Reported measurements

KF by measurement -> melting point 852 °C
RbN3 (tetragonal) by measurement -> melting point 317 °C
VOCl3 by measurement -> melting point -76.5 °C
B2H6 by measurement -> melting point -165.6 °C
SiO2 (β-quartz, metastable, on rapid heating) by measurement -> melting point 1550 °C
NH3 (solid) by measurement -> melting point -77.3 °C
Mn2Ga2S5 (incongruent (peritectic)) by measurement -> melting point 1030 °C
PbSO4 (starts to decompose at 1000 C) by measurement -> melting point 1170 °C
Fe2SiO4 by measurement -> melting point 1217 °C
Si (cubic) by measurement -> melting point 1410 °C
FeSiBe (Γ, congruent) by measurement -> melting point 1160 °C
Fe3O4 (magnetite) by measurement -> melting point 1590 °C
LaAlO3 (rhombohedral perovskite) by measurement -> melting point 2180 °C
Cr by measurement -> melting point 1900 °C
HfBr4 by measurement -> melting point 420 °C
K (triple point) by measurement -> melting point 63.5 °C